Measured properties

According to lab measurements, Fe(PO2Cl2)3 (for Fe, 123 K) has a quadrupole splitting of 0.18 mm/s.
In the laboratory, FeOOH (β, doublet with 38.6% of area, for Fe, 298 K) shows a quadrupole splitting of 0.88 mm/s.
In the laboratory, SnO2 (powder, minority phase in α-SnWO4 powder, for Sn, 298 K) shows a quadrupole splitting of 0.55 mm/s.
According to lab measurements, FeSO4(H2O)7 (for Fe, 166 K) has a quadrupole splitting of 3.47 mm/s.
According to lab measurements, MnTiO3 (R-3, MnTiO3 I, ilmenite, doped with 1 mol% 57FeTiO3, for Fe, 298 K) has a quadrupole splitting of 0.83 mm/s.
In the laboratory, MnFe2(PO4)2(OH)2(H2O)6 (manganostrunzite, Fe3+ in O2(OH2)4 site, for Fe, 298 K) shows a quadrupole splitting of 0.61 mm/s.
According to lab measurements, SnSe (for Sn, 80 K) has a quadrupole splitting of 0.6 mm/s.
In the laboratory, Ca3Fe2(SiO4)3 (Ia-3d, andradite, for Fe, 77 K) shows a quadrupole splitting of 0.55 mm/s.
According to lab measurements, FeCl2 (product of thermal decomposition of pyridine complex, for Fe, 290 K) has a quadrupole splitting of 0.75 mm/s.
According to lab measurements, FeN0.102 (austenite (fcc), Fe with 2 N in first shell, m in second; ordered-structure fit, for Fe) has a quadrupole splitting of 0.95 mm/s.
According to lab measurements, Li0.5Mg0.08Cr1.25Fe1.197O4 (ceramic, spinel, tetrahedral A site, magnetic sextet, for Fe, 77 K) has a quadrupole splitting of 0.03 mm/s.
According to lab measurements, YSr2Cu2.78Fe0.01(PO4)0.21O7 (Pmmm, polycrystal, species H, Fe with P near neighbour, for Fe, 298 K) has a quadrupole splitting of 1.02 mm/s.
According to lab measurements, Ti0.975Fe0.025O2 (P42/mnm, powder, rutile, Fe3+ doublet, mechanically alloyed TiO2 + Fe2O3, for Fe, 298 K) has a quadrupole splitting of 0.61 mm/s.
According to lab measurements, Gd2Fe14B (8j1 site, for Fe, 298 K) has a quadrupole splitting of 0.23 mm/s.
According to lab measurements, FeOOH (akaganeite (β), doublet with isomer shift 0.39 mm/s, for Fe, 295 K) has a quadrupole splitting of 0.95 mm/s.
According to lab measurements, Fe2P (Fe_II site, paramagnetic state, for Fe, 300 K) has a quadrupole splitting of 0.42 mm/s.
In the laboratory, La1.85Ba0.15CuO4 (ceramic, tetragonal, dilute 57Fe probe on Cu site, for Fe, 298 K) shows a quadrupole splitting of 1.43 mm/s.
According to lab measurements, Li7Sn3 (two other 2e sites, for Sn, 298 K) has a quadrupole splitting of 0.86 mm/s.
In the laboratory, YCo2Fe2B (2c site, for Fe, 78 K) shows a quadrupole splitting of 1.05 mm/s.
In the laboratory, Ca2Fe(PO4)2(H2O)4 (anapaite, Fe2+ site, for Fe, 298 K) shows a quadrupole splitting of 2.49 mm/s.
In the laboratory, Sr0.7Nd0.3Fe10.7Co0.3O19 (P63/mmc, powder, magnetoplumbite, 4f2 site, nominal Fe-deficient composition, for Fe, 298 K) shows a quadrupole splitting of 0.11 mm/s.
In the laboratory, Fe4Bi2O9 (powder, tetrahedral site, for Fe, 298 K) shows a quadrupole splitting of 0.87 mm/s.
In the laboratory, MnTiO3 (R-3, ilmenite, Fe2+ dopant in host, for Fe, 4.2 K) shows a quadrupole splitting of 1.62 mm/s.
According to lab measurements, TbCo2Fe2B (6i site, for Fe, 85 K) has a quadrupole splitting of 0.9 mm/s.
In the laboratory, SnF2 (monoclinic, for Sn) shows a quadrupole splitting of 1.73 mm/s.
In the laboratory, Ti2O3 (Fe2+ dopant in Ti2O3, for Fe) shows a quadrupole splitting of 1 mm/s.
In the laboratory, YSr2Cu2.6Fe0.4O7 (doublet II, square-pyramidal Cu(2) site; oxygen content nominal, for Fe, 298 K) shows a quadrupole splitting of 0.96 mm/s.
In the laboratory, ZnS (P63mc, wurtzite, 1-5% Fe impurity, doublet, for Fe, 77 K) shows a quadrupole splitting of 2.38 mm/s.
According to lab measurements, Cs2RuBr5(NO) (for Ru, 4.2 K) has a quadrupole splitting of 0.08 mm/s.
In the laboratory, Mg0.914Fe0.076Al1.999O4 (Fd-3m, spinel, Fe2+, larger-splitting doublet; quenched from 1000 C, for Fe, 160 K) shows a quadrupole splitting of 2.58 mm/s.
In the laboratory, BaFe12O19 (powder, hexaferrite, 2b site, magnetic sextet, for Fe, 300 K) shows a quadrupole splitting of 2.15 mm/s.
According to lab measurements, RuBr3 (half e2qQ of the excited state, for Ru, 4.2 K) has a quadrupole splitting of 0.65 mm/s.